Experiment gives Fe0.622Ni0.301Co0.077 (austenitic, slowly cooled from 1095 C, composition converted from wt%, 303 to 373 K) a linear thermal expansion coefficient of 0.98 10⁻⁶/K. Experiment gives TiB2 (ceramic, hexagonal) a linear thermal expansion coefficient of 6.4 10⁻⁶/K.